- Bi2MoO6 (koechlinite, shortest of several distances, for Bi-O): bond length (experimental) 2.25 Å
- CrSb2 (loellingite, two of the six metal-anion bonds, for Cr-Sb, 298 K): bond length (experimental) 2.712 Å
- Al13Cr4Si4 (α, for Si-Cr): bond length (experimental) 2.41 Å
- Mg3Al2Si3O12 (Ia-3d, garnet (pyrope), mean over coordination polyhedron, for Mg-O): bond length (experimental) 2.269 Å
- Gd2ClC (R-3m, for Gd-Cl): bond length (experimental) 2.92 Å
- Ti (P63/mmc, α, for Ti-Ti, 298 K): bond length (experimental) 2.895 Å
- Tl2NaRhF6 (Fm-3m, powder, elpasolite, for Rh-F): bond length (experimental) 1.99 Å
- KSc(MoO4)2 (P-3m1, for K-O): bond length (experimental) 2.831 Å